Laboratory data

| compound | Grüneisen parameter, experimental |
|---|---|
| TlCdF3 | 1.24 |
| Na (derived from expansion, compressibility and heat capacity) | 1.25 |
| Bi | 1.1 |
| Mg2SiO4 (Pnma, forsterite, 1000 K) | 1.05 |